Values from experiment

Q: What optical gap has been measured for PbI2 (film)?
A: 2.3 eV.

Q: What optical gap has been measured for As2S3 (approximate one-photon absorption edge, 298 K)?
A: 2.5 eV.

Q: What optical gap has been measured for BiCuSeO (diffuse reflectance)?
A: 0.84 eV.

Task: give the experimental result for In2O3 (film, direct transition assumed, nanocrystalline film annealed in air).
Answer: optical gap 3.7 eV